Consider CsInSe2, which has a band gap of 2.81 eV. CsBiC4 is a metallic conductor, and has no band gap.